Experiments find that NbSi2 (in the basal plane) has a plasma energy of 2 eV.
Experiments find that YBa2Cu3O7 (ceramic, from integral of optical conductivity) has a plasma energy of 3 eV.
Experiment gives Al (Fm-3m, fcc) a plasma energy of 14.75 eV.
Experiments find that Pt has a plasma energy of 5.1 eV.
Experiment gives KC36 (stage-3 graphite intercalation compound, in the basal plane) a plasma energy of 3.4 eV.
Experiments find that Au2Pb (total of two Drude terms, temperature-averaged) has a plasma energy of 3.9 eV.
Experiment gives NbSi2 (along c) a plasma energy of 2.3 eV.
Experiment gives Al (film, intraband Drude strength, 552 K) a plasma energy of 13.3 eV.
Experiments find that LaB6 (conduction-electron contribution, from zero crossing of its dielectric function) has a plasma energy of 4.3 eV.
Experiments find that TaSi2 has a plasma energy of 2.6 eV.
Experiments find that Pd81Si19 (amorphous, metallic glass, fit below 0.65 eV) has a plasma energy of 7.3 eV.
Experiments find that Cu (approximate, Drude plasma energy) has a plasma energy of 9 eV.
Experiment gives KC8 (effective Drude value, E perpendicular to c, in the basal plane) a plasma energy of 4.5 eV.
Experiment gives Cu a plasma energy of 8.76 eV.
Experiments find that Cu (film, about 129 nm film, interband part fitted with Lorentz oscillators) has a plasma energy of 9.1 eV.
Experiment gives SrFe2As2 (low-frequency Drude component, above the spin density wave transition, approximate, in the basal plane) a plasma energy of 1.5 eV.